Measured properties

MnFe2O4 | experimental | density 4.75 g/cm³
Ca6Si6O17(OH)2 (xonotlite) | experimental | density 2.7 g/cm³
BaTe (cubic) | experimental | density 5.13 g/cm³
Pb2SiS4 (monoclinic, directly measured density) | experimental | density 5.44 g/cm³
CaMnMg2Fe2(PO4)4(OH)2(H2O)8 (P2/c, jahnsite-(CaMnMg)) | experimental | density 2.715 g/cm³
Li2CrO4 (R-3, phenacite structure) | experimental | density 2.426 g/cm³
Pr117Co57Sn112 (Fm-3m, powder, calculated from X-ray cell) | experimental | density 7.514 g/cm³
Al2O3 (fibre) | experimental | density 3.96 g/cm³
NH4Al(SO4)2(H2O)12 (Pa-3, tschermigite, measured specific gravity) | experimental | density 1.645 g/cm³
Fe3B (tetragonal) | experimental | density 7.3 g/cm³
Pb2Cu5(UO2)2(SeO3)6(OH)6(H2O)2 (demesmaekerite, calculated from unit cell) | experimental | density 5.45 g/cm³
Cu (polycrystal, melted, forged, rolled, soft annealed) | experimental | density 8.93 g/cm³